Laboratory data

Q: What density has been measured for Pb8OCl6(As2O5)2 (P21/c, gebhardite, calculated from X-ray cell)?
A: 6.1 g/cm³.

Q: What density has been measured for NaCa3(UO2)(CO3)3(SO4)F(H2O)10 (schroeckingerite)?
A: 2.5 g/cm³.

Q: What density has been measured for Mo0.233Nb0.767 (298 K)?
A: 9 g/cm³.

Q: What density has been measured for C (Fd-3m, diamond, calculated from X-ray cell)?
A: 3.5 g/cm³.

Task: give the experimental result for Se (trigonal).
Answer: density 4.8 g/cm³

Task: give the experimental result for Na4Al3Si3O12Cl (sodalite, specific gravity, natural gem).
Answer: density 2.3 g/cm³

Task: give the experimental result for Zr2SC (211 MAX phase, theoretical density from lattice parameters).
Answer: density 6.2 g/cm³

Task: give the experimental result for Na8(Al6Si6O24)(HS)2 (sapozhnikovite, calculated from X-ray cell).
Answer: density 2.3 g/cm³

Q: What density has been measured for As (rhombohedral)?
A: 5.7 g/cm³.

Q: What density has been measured for Al3(PO4)2(OH)3(H2O)5 (wavellite, specific gravity, rounded)?
A: 2.3 g/cm³.

Task: give the experimental result for ZrSi.
Answer: density 5.6 g/cm³

Q: What density has been measured for Na3RbHg2Ge2S8 (orthorhombic, calculated from X-ray cell)?
A: 4.1 g/cm³.